Values from experiment

- Ge (for Sb): activation energy of diffusion (measured) 2.5 eV
- LiNaSO4 (bcc, for Pb): activation energy of diffusion (measured) 0.17 eV
- PbSe (polycrystal, 1e+20 carriers per cm³, volume diffusion, hot-pressed, p-type, doped with 0.5 mol% Na2Se, for Sb): activation energy of diffusion (measured) 1.8 eV
- AgBr (for Ag, 541 to 673 K): activation energy of diffusion (measured) 1 eV
- Cu (fcc, overall Arrhenius fit, for Cu): activation energy of diffusion (measured) 2.19 eV
- Si (for Al): activation energy of diffusion (measured) 3.44 eV
- Si (interstitial oxygen, without hydrogen, for O): activation energy of diffusion (measured) 2.5 eV
- CdO (for O): activation energy of diffusion (measured) 4 eV
- W (volume diffusion, for Th): activation energy of diffusion (measured) 5.2037 eV
- Fe (self-diffusion, for Fe, 1033 to 1184 K): activation energy of diffusion (measured) 2.606 eV
- Nb (for Ni, 1433 to 2168 K): activation energy of diffusion (measured) 2.74 eV
- Ge (for Ga): activation energy of diffusion (measured) 3.35 eV
- Pt (fcc, dilute limit, for H): activation energy of diffusion (measured) 0.27 eV
- SiO2 (amorphous, fused silica, water diffusion, for H2O): activation energy of diffusion (measured) 0.79 eV
- W (for N, 1573 to 2273 K): activation energy of diffusion (measured) 1.2315 eV
- Si (for Ga): activation energy of diffusion (measured) 3.9 eV
- ZnSiP2 (I-42d, for Ga, 1000 to 1200 K): activation energy of diffusion (measured) 3.5 eV
- Mo (bcc, self-diffusion, for Mo): activation energy of diffusion (measured) 4.74 eV
- SiO2 (amorphous, film, for H2): activation energy of diffusion (measured) 0.45 eV
- KCl (vacancy pair contribution only, Debye-Hückel (Lidiard) analysis, for Cl): activation energy of diffusion (measured) 2.62 eV
- LaSn3 (Pm-3m, Cu3Au type, jump-frequency activation enthalpy, Cd tracer on Sn sublattice, phase boundary B, for Cd): activation energy of diffusion (measured) 1.2 eV
- SiO2 (quartz, for Na, in the basal plane): activation energy of diffusion (measured) 1.1708 eV
- Si (interstitial solute, for Li): activation energy of diffusion (measured) 0.7 eV
- Ti (α, for N, 1623 to 1973 K): activation energy of diffusion (measured) 2.4718 eV
- Cu (fcc, dilute limit, for T): activation energy of diffusion (measured) 0.38 eV
- Nb (for W): activation energy of diffusion (measured) 6.76 eV
- MgO (for Co, 1273 to 2123 K): activation energy of diffusion (measured) 2.06 eV
- NaCl (ZnCl2-doped crystals, for Zn): activation energy of diffusion (measured) 0.52 eV
- Si (for K, 1073 to 1373 K): activation energy of diffusion (measured) 0.76 eV
- CaF2 (Sm-doped, extrinsic region, for F): activation energy of diffusion (measured) 0.5 eV
- Th (β, for O, 1723 to 1973 K): activation energy of diffusion (measured) 0.47701 eV
- Fe (fcc, for Be, 1373 to 1623 K): activation energy of diffusion (measured) 2.4978 eV